Measured properties

By experiment, one obtains for HgBr2 (for Hg-Br) a bond length of 2.5 Å.

Measurements on Cs3Re3Cl12 (terminal Cl, in plane, for Re-Cl) yield a bond length of 2.52 Å.

Measurements on Hg (β (body-centred tetragonal), form produced under pressure, stable below 79 K, for Hg-Hg) yield a bond length of 2.83 Å.

Measurements on PBr5 (in PBr4+ group, P-Br(2), for P-Br) yield a bond length of 2.18 Å.

By experiment, one obtains for PtSn2 (Fm-3m, fluorite type, for Sn-Sn) a bond length of 3.205 Å.

Measurements on CrF2 (rutile type, the other two bonds of the octahedron, for Cr-F) yield a bond length of 2.43 Å.

Measurements on MoBr3 (for Mo-Br) yield a bond length of 2.555 Å.

Measurements on Al2SiO5 (kyanite, mean of six, octahedral Al(3) site, for Al-O) yield a bond length of 1.916 Å.

By experiment, one obtains for KTaO3 (Pm-3m, perovskite, for K-O) a bond length of 2.82 Å.

Measurements on Rb2SnCl6 (cubic, for Sn-Cl) yield a bond length of 2.42 Å.

By experiment, one obtains for KAu(CN)4(H2O) (P212121, orthorhombic, shortest of four Au-C distances, for Au-C) a bond length of 1.955 Å.

By experiment, one obtains for LiSbF6 (for Sb-F) a bond length of 1.88 Å.